Reported measurements

composition	heat of adsorption (experimental) [kcal/mol]
Mn2O3 (initial heat, oxidized surface, slightly oxygen-deficient, for CO, 298 K)	67
Fe ((100) face, M-H bond energy, relative to free H atoms, derived from H2 desorption energy, for H)	63
W (polycrystal, extrapolated to zero coverage, for H2, 298 K)	44
Nb (film, for CO, 273 K)	125
Cu2O (chemisorption, low coverage, surface pre-oxidized in oxygen, for H2, 298 K)	42